Laboratory data

## Fe (Im-3m, (110) face, bcc, along [001])
Experimental results
Knoop hardness: 240 kgf/mm²

## CdS (298 K)
Experimental results
Knoop hardness: 122 kgf/mm²